## W0.601Ti0.067N0.298 (film, fcc W2N type, residual compressive stress 1.91 GPa)
Measured results
Young's modulus: 410 GPa

## TaBe12 (1144 K)
Measured results
Young's modulus: 276 GPa